CaMg(CO3)2 (trigonal, Hill average from measured single-crystal stiffnesses, 298 K) by measurement -> transverse speed of sound 4 km/s
Fe1.89Mg0.87Ca0.24Al2Si3O12 (Ia-3d, garnet, displacement [001], along [110]) by measurement -> transverse speed of sound 4.8 km/s
SiC (ceramic, sintered, 293 K) by measurement -> transverse speed of sound 7.5 km/s
Co by measurement -> transverse speed of sound 3 km/s
CaF2 (Hill average of single-crystal constants, 295.5 K) by measurement -> transverse speed of sound 3.7 km/s
NaCl (along [100]) by measurement -> transverse speed of sound 2.4 km/s
SiO2 (P42/mnm, polycrystal, stishovite, 298 K) by measurement -> transverse speed of sound 7.1 km/s
SrO (Fm-3m, rock salt, Hill average from single-crystal constants, 300 K) by measurement -> transverse speed of sound 3.4 km/s